- CuTe2Cl (CuTe2Cl type): monoclinic angle β (lab-measured) 134.92 °
- Y2WO6 (monoclinic, Nd2WO6 type, high-temperature form stabilised by about 5 mol% ThO2): monoclinic angle β (lab-measured) 110.46 °
- CaAl2Si2O8(H2O)4 (gismondite): monoclinic angle β (lab-measured) 92.41 °
- K0.70Sn2.70Bi11.30Se20 (monoclinic): monoclinic angle β (lab-measured) 116.88 °
- ZnNa3P3O10(H2O)12: monoclinic angle β (lab-measured) 90 °
- MnMoO4 (MnMoO4 II (high-pressure, monoclinic), quenched to ambient conditions): monoclinic angle β (lab-measured) 90.85 °
- CaHAsO4(H2O)2 (pharmacolite): monoclinic angle β (lab-measured) 114.8 °
- La0.85Eu0.05Sm0.1(BO2)3 (powder, α, monoclinic): monoclinic angle β (lab-measured) 93.527 °
- (C59N)2 (monoclinic, sublimed, solvent-free): monoclinic angle β (lab-measured) 124.3 °
- Li15(Ge0.75P0.25O4)4 (powder, γII-Li3PO4 type): monoclinic angle β (lab-measured) 90.06 °
- Ca2B5O9(OH)(H2O) (tyretskite, monoclinic polytype): monoclinic angle β (lab-measured) 114.97 °
- FeCl2(H2O)2 (MnCl2·2H2O type, 298 K): monoclinic angle β (lab-measured) 98.18 °